Experimental results

Researchers measured Cu3Sn (ε, nominal composition Cu0.748Sn0.252, 298 K) and found that its formation enthalpy is -32.9 kJ/mol.
Researchers measured Ca3Fe2Si3O12 (andradite, 298.15 K) and found that its formation enthalpy is -5771 kJ/mol.
Researchers measured NbNi3 (δ) and found that its formation enthalpy is -130 kJ/mol.
When Fe2O3 is measured, the formation enthalpy is -836.8 kJ/mol.
Researchers measured CaS (298 K) and found that its formation enthalpy is -460 kJ/mol.
When CaMg(CO3)2 (dolomite, cation-disordered, 298 K) is measured, the formation enthalpy is -2317 kJ/mol.
When SrCl2 (α, 298 K) is measured, the formation enthalpy is -828.8 kJ/mol.
When U3Si2 (tetragonal) is measured, the formation enthalpy is -170.3 kJ/mol.
When CaMgSi2O6 (C2/c, diopside, 298 K) is measured, the formation enthalpy is -3203.2 kJ/mol.
When CrBr3 (298 K) is measured, the formation enthalpy is -433 kJ/mol.
When NaClO4(H2O) (monoclinic, 298 K) is measured, the formation enthalpy is -678 kJ/mol.
When Mn(NO3)2(H2O)3 (298 K) is measured, the formation enthalpy is -1485.3 kJ/mol.
When Ti5Si3 (298 K) is measured, the formation enthalpy is -580 kJ/mol.
When Ce2(SO4)3 (298 K) is measured, the formation enthalpy is -3954.3 kJ/mol.
Researchers measured PbSe (Fm-3m, clausthalite, 298.15 K) and found that its formation enthalpy is -100 kJ/mol.
When Mg(ClO4)2 is measured, the formation enthalpy is -587 kJ/mol.
Researchers measured BaZrO3 and found that its formation enthalpy is -1779.4 kJ/mol.
When Na2SO4 (I) is measured, the formation enthalpy is -1381.1 kJ/mol.
Researchers measured PbS (298 K) and found that its formation enthalpy is -96.73 kJ/mol.
When Ni(OH)2 (β, 298 K) is measured, the formation enthalpy is -537.8 kJ/mol.
When HgO (yellow, 298 K) is measured, the formation enthalpy is -90 kJ/mol.
When HfO2 (monoclinic, 298 K) is measured, the formation enthalpy is -1144.7 kJ/mol.
When Ta2O5 (293 K) is measured, the formation enthalpy is -2050 kJ/mol.
Researchers measured BaBr2 (298 K) and found that its formation enthalpy is -755 kJ/mol.
Researchers measured Th3N4 (298 K) and found that its formation enthalpy is -1290 kJ/mol.
When Tl2O (298 K) is measured, the formation enthalpy is -175 kJ/mol.
Researchers measured Na2CO3 (298 K) and found that its formation enthalpy is -1131.7 kJ/mol.
Researchers measured CaAl2SiO6 (C2/c, Ca-Tschermak clinopyroxene, 298 K) and found that its formation enthalpy is -3306 kJ/mol.
When UO3 (δ, 298.15 K) is measured, the formation enthalpy is -1209 kJ/mol.
Researchers measured U(SO4)2 (298.15 K) and found that its formation enthalpy is -2317.9 kJ/mol.
Researchers measured CaAl2 and found that its formation enthalpy is -100 kJ/mol.
When AgCl (Fm-3m, NaCl type, 298 K) is measured, the formation enthalpy is -127 kJ/mol.